When PbTiO3 (tetragonal) is measured, the density is 7.82 g/cm³.
When ZnCO3 (smithsonite, average specific gravity of natural samples) is measured, the density is 4.45 g/cm³.
When CuO (monoclinic, 293 K) is measured, the density is 6.45 g/cm³.
When Cr2AlC (211 MAX phase, theoretical density from lattice parameters) is measured, the density is 5.24 g/cm³.
Researchers measured Ag2S (argentite, cubic, form II, 462 K) and found that its density is 7.125 g/cm³.
When Cu(IO3)(OH) (Pnma, salesite, measured specific gravity) is measured, the density is 4.77 g/cm³.
When CsZnLaTe3 (orthorhombic, calculated from X-ray cell, 153 K) is measured, the density is 5.248 g/cm³.
When ThO2 (Fm-3m, fluorite, theoretical density) is measured, the density is 9.98 g/cm³.